Reported measurements

Ag2S (P21/c, α, approximate value, undoped n-type, Hall, 298 K) | experimental | electron mobility 100 cm²/(V s)
GaAs (resistivity 0.2 ohm cm, 300 K) | experimental | electron mobility 8500 cm²/(V s)
Ni (Hall, 298 K) | experimental | electron mobility 8.47 cm²/(V s)
GaAs (guide value, pure material, 300 K) | experimental | electron mobility 8500 cm²/(V s)
ZnO (film, 4.2e+20 carriers per cm³, Al-doped, dc sputtered at room temperature, Hall) | experimental | electron mobility 19.5 cm²/(V s)
PbS (drift, 300 K) | experimental | electron mobility 600 cm²/(V s)
SiC (R3m, 15R, n-type) | experimental | electron mobility 500 cm²/(V s)
SiC (F-43m, 3C, lightly doped, 298 K) | experimental | electron mobility 750 cm²/(V s)
ZnO (298 K) | experimental | electron mobility 230 cm²/(V s)
GaAs (2.9e+18 carriers per cm³, n-type, Si-doped, compensation 0.39, Hall, 110 K) | experimental | electron mobility 1530 cm²/(V s)
GaAs (film, 4.2e+15 carriers per cm³, n-type epitaxial layer, no NH3 added) | experimental | electron mobility 5200 cm²/(V s)
InSb (film, 4.2e+16 carriers per cm³, n-type, MBE grown at 280 C, Hall, 300 K) | experimental | electron mobility 20300 cm²/(V s)
SiC (F-43m, film, 6.8e+16 carriers per cm³, 3C, n-type, N-doped epilayer, Hall) | experimental | electron mobility 482 cm²/(V s)
In1.82Sn0.18O3 (film, 6.8e+20 carriers per cm³, rf-sputtered at 50 W, 100 nm thick, Hall, 298 K) | experimental | electron mobility 17.4 cm²/(V s)
Mg2Si (approximate, Hall, 300 K) | experimental | electron mobility 125 cm²/(V s)
ZnO (9e+16 carriers per cm³, n-type, before plasma treatment, Hall, 298 K) | experimental | electron mobility 190 cm²/(V s)